Measured properties

Measurements on Zr (α, 300 K) yield a heat capacity of 25.2 J/(mol K). Measurements on CsHF2 (298 K) yield a heat capacity of 87.3 J/(mol K). By experiment, one obtains for Ba0.8Pb0.12Ca0.08TiO3 (ceramic) a heat capacity of 117 J/(mol K). By experiment, one obtains for NbBe12 (303.15 K) a heat capacity of 222 J/(mol K). Measurements on Ni (298.15 K) yield a heat capacity of 25.77 J/(mol K). Measurements on BiI3 (298 K) yield a heat capacity of 105.6 J/(mol K). Measurements on SiO2 (low cristobalite, 298 K) yield a heat capacity of 45 J/(mol K). Measurements on MnS2 (298 K) yield a heat capacity of 70.1 J/(mol K). By experiment, one obtains for Si (n-type, 0.003 ohm cm, 295.2 K) a heat capacity of 19.7 J/(mol K). Measurements on Ti (polycrystal, commercially pure grade 1/2) yield a heat capacity of 25.2 J/(mol K).